{"formula": "Ta2O5 (film, at 488 nm)", "source": "experimental", "refractive index": 2.1668}
{"formula": "MnCO3 (R-3c, at 589 nm, rhodochrosite, natural crystal, about 91 mol% MnCO3 with Fe, Mg, Ca, along c)", "source": "experimental", "refractive index": 1.592}
{"formula": "Mg4(OH)2(H2O)2Si6O15(H2O)4 (at 589 nm, sepiolite, greatest principal value)", "source": "experimental", "refractive index": 1.53}
{"formula": "FeAl2(PO4)2(OH)2(H2O)6 (P-1, at 589 nm, vauxite, greatest principal value)", "source": "experimental", "refractive index": 1.562}
{"formula": "SrWO4 (I41/a, at 435.8 nm, scheelite, in the basal plane)", "source": "experimental", "refractive index": 1.9267}
{"formula": "MgSiO3 (at 589 nm, orthopyroxene (enstatite), middle principal value)", "source": "experimental", "refractive index": 1.653}
{"formula": "KLiMg2Si4O10F2 (at 589 nm, taeniolite, least principal value)", "source": "experimental", "refractive index": 1.522}
{"formula": "PbO2 (P42/mnm, at 589 nm, rutile, along c)", "source": "experimental", "refractive index": 2.25}
{"formula": "Mn3CaNaHSi5O15 (at 589 nm, marsturite, least principal value)", "source": "experimental", "refractive index": 1.686}
{"formula": "NbSi2 (P6222, at 590.4 nm, C40, in the basal plane)", "source": "experimental", "refractive index": 4.249}
{"formula": "(NH4)3Cr(OH)6Mo6O18(H2O)7 (P-1, thin crystal plates)", "source": "experimental", "refractive index": 1.72}
{"formula": "Li(N2H5)BeF4 (at 468 nm, along b, 298 K)", "source": "experimental", "refractive index": 1.4114}